Experimental results

- Mg2Si (Fm-3m, density-of-states): electron mass (experimental) 0.46 m_e
- ZnSe (bare mass, polaron effect removed): electron mass (experimental) 0.137 m_e
- GaAs (cubic, 300 K): electron mass (experimental) 0.067 m_e
- SiC (P63mc, film, 6H, along c, 6 K): electron mass (experimental) 2 m_e